## Si (n-type, with Pd)
Experimental results
Schottky barrier for electrons: 0.72 eV

## Si ((001) face, n-type, laterally homogeneous, image-force lowering not corrected, with PtSi)
Experimental results
Schottky barrier for electrons: 0.88 eV

## Si ((111) face, laterally homogeneous, image-force corrected, with Ir)
Experimental results
Schottky barrier for electrons: 0.9 eV

## ZnO ((10-10) face, n-type, with Ag)
Experimental results
Schottky barrier for electrons: 0.68 eV

## Si (with NiSi)
Experimental results
Schottky barrier for electrons: 0.7 eV

## In0.53Ga0.47As (n-type, surface phosphidized by phosphine plasma, with Au)
Experimental results
Schottky barrier for electrons: 0.7 eV